Table 7. Band gap of some solids
Material	$E_g$ (eV)
Mg2Ge	0.54
Cs2MgGe3Se8	2.04